Values from experiment

| compound | thermal conductivity [W/(m K)], measured |
|---|---|
| Pb0.999In0.001Te0.999I0.001 (polycrystal, n-type, SPS bulk, 300 K) | 2.5 |
| CaCO3 (R-3c, calcite, in the basal plane, 83 K) | 18 |
| Tb (300 K) | 10 |
| MnO (573 K) | 3.5 |
| Al2O3 (ceramic, 99.5% Al2O3, 1073 K) | 6.3 |
| SiC (F-43m, β, 400 K) | 121 |
| Al2O3 (R-3c, sapphire, along 60° to c, 373 K) | 25 |
| Fe (293 K) | 72 |